{"formula": "Y(Mn0.7Fe0.3)12 (I4/mmm)", "source": "experimental", "Néel temperature [K]": 230}
{"formula": "FeOF (P42/mnm, rutile, approximate)", "source": "experimental", "Néel temperature [K]": 315}
{"formula": "UN", "source": "experimental", "Néel temperature [K]": 49.5}
{"formula": "Pd0.32Pt0.18Mn0.50 (P4/mmm, L1_0)", "source": "experimental", "Néel temperature [K]": 870}
{"formula": "FePt3 (Pm-3m, Cu3Au type, atomically ordered)", "source": "experimental", "Néel temperature [K]": 170}
{"formula": "NdBa2Cu3O6.1 (oxygen content approximate)", "source": "experimental", "Néel temperature [K]": 385}
{"formula": "Na3Fe5O9", "source": "experimental", "Néel temperature [K]": 375}
{"formula": "CaFe3Si2O8(OH) (P21/c, ilvaite, monoclinic, ordering of Fe(A) sites; Fe(B) sites order at lower temperature)", "source": "experimental", "Néel temperature [K]": 123}
{"formula": "Co2Ti (cubic Laves phase)", "source": "experimental", "Néel temperature [K]": 43}
{"formula": "K2Mn0.939Fe0.061F4", "source": "experimental", "Néel temperature [K]": 42.3}
{"formula": "LaVO3 (perovskite)", "source": "experimental", "Néel temperature [K]": 140}
{"formula": "TiFe2 (P63/mmc, hexagonal Laves (MgZn2 type))", "source": "experimental", "Néel temperature [K]": 275}
{"formula": "ErAs (film, 1000 A and 200 A epitaxial films buried in GaAs(100))", "source": "experimental", "Néel temperature [K]": 4.5}
{"formula": "FePt3 (chemically ordered fcc, stoichiometric, chemically ordered bulk)", "source": "experimental", "Néel temperature [K]": 160}
{"formula": "Fe2F5(H2O)7", "source": "experimental", "Néel temperature [K]": 3.3}
{"formula": "Fe1.18Rh0.82O3", "source": "experimental", "Néel temperature [K]": 628}